{"formula": "FeTe1.50 (powder, doublet II of two, for Fe, 298 K)", "source": "measured", "quadrupole splitting [mm/s]": 0.54}
{"formula": "XeF4 (solid, for Xe)", "source": "measured", "quadrupole splitting [mm/s]": 41}
{"formula": "K0.9Na0.1Mg1.4Fe0.9Al4.4Si10.3O30 (osumilite, channel Fe2+, for Fe, 298 K)", "source": "measured", "quadrupole splitting [mm/s]": 1.9}
{"formula": "Fe10.2N (austenite, Fe site with two nearest N atoms, for Fe)", "source": "measured", "quadrupole splitting [mm/s]": 0.72}
{"formula": "FeNb0.4W0.6O4 (intermediate-valence Fe doublet, for Fe, 77 K)", "source": "measured", "quadrupole splitting [mm/s]": 1.8}
{"formula": "YbVO3 (for Yb, 4.2 K)", "source": "measured", "quadrupole splitting [mm/s]": 3.7}
{"formula": "Dy3Fe27.4Cr1.6 (Fe site group 1 of 5, for Fe, 4.2 K)", "source": "measured", "quadrupole splitting [mm/s]": 0.12}
{"formula": "YBa2Cu3O6.95 (polycrystal, orthorhombic-I, dilute 57Co/57Fe probe, minor doublet, five-fold Cu(1) site, for Fe, 298 K)", "source": "measured", "quadrupole splitting [mm/s]": 1.1}
{"formula": "FeOOH (γ, for Fe, 298 K)", "source": "measured", "quadrupole splitting [mm/s]": 0.65}
{"formula": "CaZrTi1.2Fe0.4Nb0.4O7 (C2/c, zirconolite-2M, five-coordinate Fe site (C2), for Fe)", "source": "measured", "quadrupole splitting [mm/s]": 2.4}
{"formula": "Bi3Fe5O12 (amorphous, for Fe, 298 K)", "source": "measured", "quadrupole splitting [mm/s]": 0.87}
{"formula": "DyCo2Fe2B (6i site, for Fe, 85 K)", "source": "measured", "quadrupole splitting [mm/s]": 1}